[experimental] NH4H2AsO4 (tetragonal, paraelectric, 298 K): piezoelectric coefficient d36 = 31 pC/N
[experimental] KH2PO4 (213 K): piezoelectric coefficient d36 = 40 pC/N
[experimental] NH4H2PO4 (193 K): piezoelectric coefficient d36 = -69 pC/N